formula	electron–phonon coupling constant (measured)
Al (from measured Tc with mu* = 0.13, McMillan)	0.38
VN (Coulomb parameter 0.11, McMillan)	0.54
LaB6 (from superconducting transition temperature, McMillan)	0.33
Sn (crystalline)	0.72
Nb0.85Mo0.15 (bcc, from Tc and Debye temperature, mu* = 0.13 assumed, McMillan)	0.7
Mo0.95Re0.05 (bcc, from Tc and Debye temperature, mu* = 0.13 assumed, McMillan)	0.45
Pa (from measured Tc and Debye temperature, mu* = 0.1, McMillan)	0.37